Experimental results

compound, source, density [g/cm³]
"TiO2 (P42/mnm, rutile, given as specific gravity)", measured, 4.26
"La (β, higher allotrope, not at 20 C)", measured, 6.186
"KCN (cubic, 298 K)", measured, 1.56
(UO3)4(H2O)9 (schoepite), measured, 4.8
"Sr2NiTeO6 (C2/m, monoclinic distorted perovskite, X-ray density)", measured, 6.15
Pb2(CO3)Cl2 (phosgenite), measured, 6.13
KCa4Si8O20F(H2O)8 (apophyllite), measured, 2.3
"Fe3(PO4)2(H2O)8 (vivianite, specific gravity of mineral)", measured, 2.7
Pd (initial density of shock-wave samples), measured, 11.996
CaCO3 (aragonite), measured, 2.95
CuSO4(H2O)5 (289 K), measured, 2.284
CoO(OH), measured, 4.72